Reported measurements

## Sm0.1Ca0.1Ce0.8O2 (ceramic, total conductivity, oxygen-deficient O2-delta, for O)
Lab-measured results
activation energy of ionic conduction: 0.82 eV

## NaCo2As3O10 (P21/m, for Na)
Lab-measured results
activation energy of ionic conduction: 0.48 eV